## ZnSeO4
Experimental results
formation enthalpy: -674 kJ/mol

## MoO3 (298 K)
Experimental results
formation enthalpy: -746 kJ/mol

## MnF2
Experimental results
formation enthalpy: -793 kJ/mol

## Ca10(PO4)6(OH)2 (apatite)
Experimental results
formation enthalpy: -13600 kJ/mol

## PbO2 (tetragonal, 293 K)
Experimental results
formation enthalpy: -277 kJ/mol

## KBH4 (cubic)
Experimental results
formation enthalpy: -227 kJ/mol

## CuSe (hexagonal, 298 K)
Experimental results
formation enthalpy: -42 kJ/mol

## Lu2O3 (298.15 K)
Experimental results
formation enthalpy: -1880 kJ/mol